Band gap
- RuGa2: 0.42 eV
- GaFeO3: 2.7 eV